For Li2CdSnS4, $E_g$ = 3.26 eV.

The accepted value for the gap of CdDy2S4 is around 2.5 eV.